Reported measurements

[experimental] CuAu (CuAu II, orthorhombic, 298 K): unit cell = a = 3.96 Å, b = 39.66 Å, c = 3.69 Å
[experimental] SiC (wurtzite, 298 K): unit cell = a = 3.08 Å